Experimental results

CoSi by measurement -> heat of fusion 16.54 kcal/mol
InBr by measurement -> heat of fusion 5.8 kcal/mol
ClO3F (solid) by measurement -> heat of fusion 0.916 kcal/mol
V by measurement -> heat of fusion 5.5 kcal/mol
SiO2 (quartz) by measurement -> heat of fusion 2.04 kcal/mol
POCl3 by measurement -> heat of fusion 3.1 kcal/mol
Ru by measurement -> heat of fusion 9.2 kcal/mol
TeCl2 by measurement -> heat of fusion 2.706 kcal/mol